Measured properties

According to lab measurements, GaP (acceptor, Ga site, for Cd) has a defect level above the valence band of 0.097 eV.
In the laboratory, GaP (donor, Ti3+/Ti4+, Ga site, for Ti) shows a defect level above the valence band of 1 eV.
In the laboratory, Ge (acceptor, for Ga) shows a defect level above the valence band of 0.0108 eV.
In the laboratory, GaN (0/+ transition, N site, for C) shows a defect level above the valence band of 0.33 eV.
In the laboratory, Si (Ni-related hole trap, for Ni) shows a defect level above the valence band of 0.21 eV.
In the laboratory, Si (donor, 0/+, for Cr-B pair) shows a defect level above the valence band of 0.28 eV.
According to lab measurements, GaAs (F-43m, zincblende, acceptor, for Cd) has a defect level above the valence band of 0.035 eV.
In the laboratory, GaN (film, carbon-related hole trap, apparent activation energy, MOCVD-grown, for C) shows a defect level above the valence band of 0.86 eV.
According to lab measurements, Ge (acceptor, second ionization level, for Cu) has a defect level above the valence band of 0.3 eV.
According to lab measurements, Si (hole trap, for interstitial boron-substitutional carbon pair (BiCs)) has a defect level above the valence band of 0.29 eV.
In the laboratory, Ge (donor, for Co) shows a defect level above the valence band of 0.083 eV.
In the laboratory, Si (deep level, depends on quenching rate, for Fe) shows a defect level above the valence band of 0.33 eV.
According to lab measurements, GaN (P63mc, wurtzite, deeper level, Ga site, for Mg) has a defect level above the valence band of 0.29 eV.
In the laboratory, GaN (P63mc, acceptor, one of several Zn levels, for Zn) shows a defect level above the valence band of 1.02 eV.
According to lab measurements, GaP (acceptor, for Cd, 300 K) has a defect level above the valence band of 0.084 eV.
In the laboratory, Ge (donor level, substitutional, for Au) shows a defect level above the valence band of 0.05 eV.